Laboratory data

Task: give the experimental result for K2SrFe(NO2)6 (J2_1 or related structure).
Answer: unit cell a = 10.3 Å

Q: What unit cell has been measured for Nd3Ni29Si4B10 (P4/nmm, 298 K)?
A: a = 11.23 Å.

Q: What unit cell has been measured for MgF2 (P42/mnm, rutile)?
A: a = 4.66 Å.

Q: What unit cell has been measured for Cu26Ta2Ge5.5S32 (cubic, as-prepared, nominal composition)?
A: a = 10.64 Å.

Task: give the experimental result for V (bcc).
Answer: unit cell a = 3.04 Å

Task: give the experimental result for (NH4)3PMo12O40(H2O)4 (Pn-3m, Keggin structure type A, cubic).
Answer: unit cell a = 11.69 Å

Q: What unit cell has been measured for ThP2O7 (powder, β, orthorhombic)?
A: a = 11.61 Å, b = 12.75 Å, c = 7.12 Å.

Task: give the experimental result for Y2Co14B (P42/mnm, tetragonal, 298 K).
Answer: unit cell c = 11.65 Å